Reported measurements

Measurements on SiC (ceramic, armour-grade tile, density 3.155 g/cm3) yield a transverse speed of sound of 7.2 km/s.